composition, source, cohesive energy [kJ/mol]
Fe2O3 (298 K), lab-measured, 2400
"Ho (enthalpy of atomisation at 298 K, 298 K)", lab-measured, 301
"Hf (P63/mmc, hcp, enthalpy of formation of monatomic gas)", lab-measured, 611
Si (0 K), lab-measured, 446
"Ge (sublimation enthalpy to atoms at 298 K, 298 K)", lab-measured, 374
"Mg (enthalpy of atomization at 298 K, 298 K)", lab-measured, 148
Cd (enthalpy of atomization), lab-measured, 113
"BeF2 (atomization energy of the solid, per formula unit)", lab-measured, 1500
"Hf (enthalpy of formation of the monatomic gas at 298 K, 298.15 K)", lab-measured, 619
Np (sublimation enthalpy), lab-measured, 465
"Na (enthalpy of atomization to monatomic gas at 298 K, 298 K)", lab-measured, 108
Ag (sublimation enthalpy to atoms), lab-measured, 285
"Cr (sublimation enthalpy to atoms at 298 K, 298 K)", lab-measured, 397
"Ga (sublimation enthalpy at 298.15 K, 298 K)", lab-measured, 272
"Ga (standard enthalpy of atomization at 298 K, 298 K)", lab-measured, 289
"AlSb (F-43m, zincblende, heat of atomization at 298 K, from thermochemical data, 298 K)", lab-measured, 694
"In (standard enthalpy of atomization, 298 K)", lab-measured, 243
"Mo (Im-3m, bcc, standard enthalpy of atomisation, 298 K)", lab-measured, 658
"Nb (Im-3m, bcc, heat of atomization at 298 K, 298 K)", lab-measured, 775
"Rh (enthalpy of atomisation at 298.15 K, 298.15 K)", lab-measured, 557
"Bi2O3 (enthalpy of atomisation at 298 K, 298.15 K)", lab-measured, 1740
"K (standard enthalpy of atomisation, 298 K)", lab-measured, 89
Ca (heat of sublimation), lab-measured, 178
"Bi (atomisation enthalpy at 25 C, 298 K)", lab-measured, 210
"Bi (atomisation enthalpy at 298.15 K, 298 K)", lab-measured, 207
"V (standard sublimation enthalpy, 298 K)", lab-measured, 516
Tc (standard atomisation enthalpy), lab-measured, 648
H3PO4 (298 K), lab-measured, 3240
Pt (standard enthalpy of atomisation), lab-measured, 566
"Rb (atomisation enthalpy at 298 K, 298 K)", lab-measured, 81
In (extrapolated to the melting point), lab-measured, 241
Ru (standard enthalpy of atomisation), lab-measured, 651